By experiment, one obtains for Li8Ga2Sb2O12 (monoclinic) a monoclinic angle β of 109.38 °.
Measurements on Cu3(AsO4)2 (lammerite) yield a monoclinic angle β of 111.72 °.
Measurements on Li4CdGe2S7 (monoclinic) yield a monoclinic angle β of 93.71 °.
Measurements on Cu2(OH)3Cl (botallackite type) yield a monoclinic angle β of 93.75 °.
By experiment, one obtains for Ba2CdCoGa2F14 (BaMnGaF7 type) a monoclinic angle β of 91.31 °.
By experiment, one obtains for K6Ge2O7 a monoclinic angle β of 126.78 °.
By experiment, one obtains for Cu2O(SO4) (dolerophanite, 298 K) a monoclinic angle β of 122.29 °.
By experiment, one obtains for Mg3Si2O5(OH)4 (antigorite, subcell of modulated superstructure, natural sample) a monoclinic angle β of 91.4 °.
By experiment, one obtains for WO2 (monoclinic, MoO2 type) a monoclinic angle β of 118.93 °.
Measurements on Sr9Zn4Cu2O14 yield a monoclinic angle β of 98.63 °.
Measurements on Tl2PbSiS4 (monoclinic) yield a monoclinic angle β of 94.49 °.
Measurements on Ca3Co3.8Ru0.2O9 (ceramic, misfit-layered, nominal composition) yield a monoclinic angle β of 98.1 °.
By experiment, one obtains for Bi2O3 (α, pseudo-orthorhombic cell, Z = 8, 298 K) a monoclinic angle β of 90 °.
By experiment, one obtains for (NPF2)4 (monoclinic, high-temperature form) a monoclinic angle β of 109.5 °.
By experiment, one obtains for Sr2Na2Al2(PO4)F9 (böggildite) a monoclinic angle β of 107.5 °.
Measurements on Eu2WO6 yield a monoclinic angle β of 110.65 °.
By experiment, one obtains for Eu4B4O11F2 (Gd4B4O11F2 type) a monoclinic angle β of 91.2 °.
Measurements on NaNb10O18 yield a monoclinic angle β of 110.48 °.
By experiment, one obtains for CaZrSi2O7 (gittinsite) a monoclinic angle β of 101.69 °.
By experiment, one obtains for VSO4(H2O)6 a monoclinic angle β of 98.78 °.
By experiment, one obtains for Fe3(P2O7)2 (powder) a monoclinic angle β of 108.25 °.
By experiment, one obtains for PbTeO4 (murphyite, monoclinic) a monoclinic angle β of 107.93 °.
By experiment, one obtains for Bi6Zn2Ta4O21 (β, high-temperature phase (H-BZT)) a monoclinic angle β of 101.32 °.
By experiment, one obtains for Fe0.85Cu0.15NbO4 (polycrystal, monoclinic, nominal composition, 298 K) a monoclinic angle β of 90.079 °.
By experiment, one obtains for CdV2O6 a monoclinic angle β of 103.77 °.
Measurements on Te(OH)6 (powder, monoclinic) yield a monoclinic angle β of 133.88 °.
By experiment, one obtains for SmB9O13(OH)4(H2O) a monoclinic angle β of 90.08 °.
Measurements on La2(OH)4SO4 (powder) yield a monoclinic angle β of 97.345 °.
By experiment, one obtains for Th2N2(NH) (powder, monoclinic) a monoclinic angle β of 92.2 °.
Measurements on CuF2 (monoclinic) yield a monoclinic angle β of 121.1 °.
By experiment, one obtains for RbSn2F5 (monoclinic) a monoclinic angle β of 90.07 °.
Measurements on Na2H2Co5Si8O22(OH)2 (amphibole) yield a monoclinic angle β of 103 °.